When NH4H2PO4 is measured, the piezoelectric coefficient d36 is -46 pC/N.
Researchers measured RbH2PO4 and found that its piezoelectric coefficient d36 is 37 pC/N.
Researchers measured HIO3 (orthorhombic, 298 K) and found that its piezoelectric coefficient d36 is 23 pC/N.